Ar is an insulator. Its band gap is 14.2 eV.

Am is a metal, with no band gap.

Take the band gap of LiAlB₁₄ to be 1.82 eV.

NiAl is metallic, so its band gap is 0 eV.